Experimental results

Researchers measured Pb3CoTa2O9 (perovskite, 298 K) and found that its unit cell is a = 4.01 Å.

Researchers measured CeAl3(AsO4)2(OH)6 (R-3m, alunite-type) and found that its unit cell is a = 7.029 Å, c = 16.517 Å.

Researchers measured Al0.9328Zn0.0672 (Fm-3m, fcc) and found that its unit cell is a = 4.044 Å.

Researchers measured YbIr3B2 (ErIr3B2 type) and found that its unit cell is a = 5.401 Å, b = 9.353 Å, c = 3.099 Å.

When BaB2O4 (β) is measured, the unit cell is a = 12.532 Å, c = 12.717 Å.

When WO3 (triclinic) is measured, the unit cell is a = 7.304 Å, c = 3.844 Å.

When NdPtGe2 (YIrGe2 type) is measured, the unit cell is a = 4.395 Å, b = 16.41 Å, c = 8.764 Å.

Researchers measured Na2Te2O6(H2O)1.5 and found that its unit cell is a = 8.988 Å, b = 14.374 Å, c = 10.387 Å.